Reported measurements

- SbI3 (relative to 121Sb in SnO2, for Sb, 80 K): isomer shift (measured) -16.5 mm/s
- Fe0.95O (wüstite, centre shift vs Fe, octahedral Fe2+, 43% component, model-dependent fit, for Fe, 298 K): isomer shift (measured) 1 mm/s
- AuSe (powder, α, against Pt metal source, Au(I) site, alternative nested doublet fit, for Au): isomer shift (measured) 1.06 mm/s
- Mg0.44Fe0.20Ca0.36SiO3 (augite, against metallic iron, Fe2+ at M2 site, heated at 675 C, for Fe, 77 K): isomer shift (measured) 1.26 mm/s
- FeTe2 (Pnnm, marcasite, against metallic iron, for Fe): isomer shift (measured) 0.471 mm/s
- AlFe (Pm-3m, powder, B2, relative to alpha-Fe, mean value, before milling, for Fe): isomer shift (measured) 0.274 mm/s
- SnTaS2 (relative to BaSnO3, for Sn, 300 K): isomer shift (measured) 3.15 mm/s
- FeZn13 (C2/m, powder, zeta, relative to alpha-Fe at 300 K; 7.04 at% Fe, for Fe, 300 K): isomer shift (measured) 0.489 mm/s
- Ba0.2La0.8CoO3 (relative to Fe metal; low-energy line, low-spin trivalent and tetravalent sites, for Fe, 407 K): isomer shift (measured) 0.03 mm/s
- Co2HfSn (relative to BaSnO3 source at 4.2 K, for Sn, 4.2 K): isomer shift (measured) 1.35 mm/s
- SnCl2 (relative to SnO2; center shift, for Sn, 77 K): isomer shift (measured) 4.08 mm/s
- Fe0.918C0.082 (martensite, against α-Fe; Fe nearest neighbour to octahedral C, for Fe, 80 K): isomer shift (measured) 0.05 mm/s
- KAuBr4 (relative to Au/Pt source at 4.2 K, for Au, 4.2 K): isomer shift (measured) 0.64 mm/s
- FeTi (relative to pure Fe metal, for Fe): isomer shift (measured) -0.14 mm/s
- SnO2 (film, relative to CaSnO3 at room temperature, for Sn, 77 K): isomer shift (measured) 0.04 mm/s
- FeTiO3 (relative to bcc alpha-Fe, for Fe): isomer shift (measured) 1.07 mm/s